CaSO4(H2O)2 (at 589 nm, monoclinic, least principal value, 298 K) was studied experimentally, and its refractive index equals 1.5207.
As measured, KPu(SO4)2(H2O)1 (at 589 nm, least principal value) is found to have a refractive index of 1.573.
Ca4Si2O7F2 (at 589 nm, cuspidine, least principal value) was studied experimentally, and its refractive index equals 1.592.
Ca3Al2(SiO4)3 (Ia-3d, at 589 nm, grossular garnet, end-member value) was studied experimentally, and its refractive index equals 1.734.
As measured, Ca2Al2SiO7 (at 589 nm, tetragonal, in the basal plane) is found to have a refractive index of 1.669.
As measured, GaP (at 1060 nm, 298 K) is found to have a refractive index of 3.1.
As measured, KNaCuSi4O10 (at 589 nm, litidionite, triclinic, single value) is found to have a refractive index of 1.574.
As measured, GaP (at 800 nm) is found to have a refractive index of 3.183.
CaMg(SiO3)2 (C2/c, at 589 nm, diopside, middle principal value, 298 K) was studied experimentally, and its refractive index equals 1.671.
As measured, HCa2Fe2Si5O15 (at 589 nm, babingtonite, greatest principal value) is found to have a refractive index of 1.753.
As measured, Ca5H2(AsO4)4(H2O)9 (at 589 nm, guerinite, single value) is found to have a refractive index of 1.582.
As measured, K2Na6Be4Si14O36(H2O)9 (at 589 nm, lovdarite, greatest principal value) is found to have a refractive index of 1.518.
Nb0.5Ti0.5 (at 2000 nm, not annealed) was studied experimentally, and its refractive index equals 4.05.
MgO (infrared, 1-5 um) was studied experimentally, and its refractive index equals 1.71.
CaZn2(PO4)2(H2O)2 (at 589 nm, scholzite, middle principal value) was studied experimentally, and its refractive index equals 1.586.
NH4Cl (at 686 nm, α) was studied experimentally, and its refractive index equals 1.6326.
Na0.2Ca0.8Al1.8Si2.2O8 (at 589 nm, plagioclase (bytownite), low temperature modification, middle principal value) was studied experimentally, and its refractive index equals 1.5729.
As measured, LiNbO3 (at 632.8 nm, congruent Li/Nb=0.972, along c) is found to have a refractive index of 2.2003.
SiO2 (amorphous, film, at 827 nm, at about 1.5 eV) was studied experimentally, and its refractive index equals 1.46.
CaB2O2(OH)4 (at 589 nm, middle principal value) was studied experimentally, and its refractive index equals 1.614.
As measured, CaF2 (at 225.4 nm) is found to have a refractive index of 1.47.
CaAl2Si2O8 (at 589 nm, anorthite, least principal value) was studied experimentally, and its refractive index equals 1.572.
As measured, Na2SiO3 (at 589 nm, orthorhombic, least principal value) is found to have a refractive index of 1.513.
AgBr (Fm-3m, at 589 nm, rock-salt) was studied experimentally, and its refractive index equals 2.252.
As measured, RbHSO4 (Cmme, at 589 nm, orthorhombic, middle principal value) is found to have a refractive index of 1.473.
Au (at 1000 nm) was studied experimentally, and its refractive index equals 0.26.
GaAs (at 1060 nm, cubic (-43m)) was studied experimentally, and its refractive index equals 3.5.
As measured, GaP (at 619.9 nm, 300 K) is found to have a refractive index of 3.334.
As measured, NaCl (typical value) is found to have a refractive index of 1.544.
As measured, Se (at 635 nm, along c) is found to have a refractive index of 4.766.
SiO2 (amorphous, at 1083 nm, fused quartz) was studied experimentally, and its refractive index equals 1.4497.
As measured, KMg3(OH)2Si3AlO10 (at 589 nm, phlogopite, greatest principal value) is found to have a refractive index of 1.588.